Laboratory data

When Fe (δ, bcc) is measured, the melting point is 1539 °C.
When TaC is measured, the melting point is 4003 °C.
Researchers measured Rb2UCl6 and found that its melting point is 676 °C.
When Tl3PbI5 is measured, the melting point is 353 °C.